| compound | activation energy of diffusion [kJ/mol], lab-measured |
|---|---|
| Mo (for W, 2173 to 2541 K) | 516 |
| Al (for Ga, 680 to 926 K) | 123.1 |
| Fe (interdiffusion, 0 at.% Zn, for Zn, 1068 to 1169 K) | 262.6 |
| Cu (for Se, 878 to 1150 K) | 180.5 |